Laboratory data

[measured] NbB2 (298 K): formation enthalpy = -60 kcal/mol
[measured] K2SO3 (298 K): formation enthalpy = -272 kcal/mol
[measured] AuBr (298 K): formation enthalpy = -3.4 kcal/mol
[measured] ThS (298 K): formation enthalpy = -100 kcal/mol
[measured] CaMgSiO4 (monticellite, 298 K): formation enthalpy = -529 kcal/mol
[measured] Na4Sn (298 K): formation enthalpy = -21 kcal/mol
[measured] MgF2 (298 K): formation enthalpy = -264 kcal/mol
[measured] MnBi (298 K): formation enthalpy = -4.7 kcal/mol
[measured] UO2 (uraninite, 298 K): formation enthalpy = -259 kcal/mol
[measured] AgCN (298 K): formation enthalpy = 34 kcal/mol
[measured] La2O3: formation enthalpy = -457 kcal/mol
[measured] SO3 (I, β, 298 K): formation enthalpy = -109 kcal/mol